[experimental] SiO2 (at 589 nm, low tridymite (α), orthorhombic, greatest principal value): refractive index = 1.481
[experimental] KH2PO4 (at 1500 nm, in the basal plane): refractive index = 1.48
[experimental] Al16(PO4)8(SO4)3(OH)18(H2O)10 (polycrystal, at 589 nm, kribergite, mean index, approximate formula): refractive index = 1.484
[experimental] Ca3Si2O7(H2O)3 (at 589 nm, afwillite, least principal value): refractive index = 1.614
[experimental] KCl (Fm-3m, at 404.7 nm, sylvine, 291 K): refractive index = 1.5097
[experimental] Al (film, at 1500 nm, indicative, varies with preparation): refractive index = 2.038
[experimental] Cu (sodium or white light): refractive index = 0.65
[experimental] AlN (P63mc, at 589 nm, wurtzite (B4), in the basal plane): refractive index = 2.13
[experimental] Si (typical approximate value): refractive index = 3.4
[experimental] LiF (Fm-3m, at 656 nm, rock-salt): refractive index = 1.3909
[experimental] ZrSiO4 (at 589 nm, zircon, in the basal plane): refractive index = 1.925
[experimental] Mg1.32Fe0.68SiO4 (Pnma, at 589 nm, olivine, greatest principal value): refractive index = 1.743
[experimental] TiO2 (P42/mnm, at 589 nm, rutile, along c): refractive index = 2.909
[experimental] MgCs2(SO4)2(H2O)6 (at 589 nm, greatest principal value, 298 K): refractive index = 1.4916
[experimental] V2O5 (film, at 550 nm): refractive index = 1.9
[experimental] Mg2SiO4 (Pnma, at 589 nm, forsterite, natural crystal, middle principal value): refractive index = 1.6519
[experimental] ZnSe (at 3000 nm, CVD material): refractive index = 2.438
[experimental] CsBr (at 589 nm, coordination number 8): refractive index = 1.698
[experimental] NaK3Cr2O8 (at 589 nm, in the basal plane): refractive index = 1.7278
[experimental] TiO2 (at 600 nm, brookite, along c): refractive index = 2.69
[experimental] Ca2Mn2(OH)4B4O7(OH)2 (at 589 nm, roweite, greatest principal value): refractive index = 1.663
[experimental] Fe2Al2(UO2)2(PO4)4(SO4)(OH)2(H2O)18 (at 589 nm, coconinoite, middle principal value): refractive index = 1.588
[experimental] LiAlSi2O6 (at 589 nm, high-temperature tetragonal spodumene, along c): refractive index = 1.522
[experimental] TlAl(SO4)2(H2O)12 (Pa-3, at 589 nm, cubic alum): refractive index = 1.4975